| Compound | Band gap (eV) |
|---|---|
| Li₂BaSnS₄ | 3.07 |
| CuGaS₂ | 2.43 |